Experimental results

Experiments find that MgCu2 (Fd-3m, C15) has a unit cell of a = 7.034 Å.
Experiments find that DyMnO3 has a unit cell of a = 5.279 Å, b = 5.843 Å, c = 7.378 Å.
Experiment gives Ca2Ge (orthorhombic) a unit cell of a = 9.069 Å, b = 7.734 Å, c = 4.834 Å.
Experiments find that Sn (β (tetragonal), 293 K) has a unit cell of a = 5.82 Å, c = 3.179 Å.
Experiment gives Cu2La4S7 (hexagonal) a unit cell of a = 10.331 Å, c = 5.833 Å.
Experiment gives LaNiGa2 (NdNiGa2 type) a unit cell of a = 4.29 Å, b = 17.83 Å, c = 4.273 Å.
Experiment gives Mg2Dy (hexagonal, hP12) a unit cell of a = 6.033 Å, c = 9.779 Å.
Experiment gives YLiSi (P-62m, Fe2P type) a unit cell of a = 7.023 Å, c = 4.212 Å.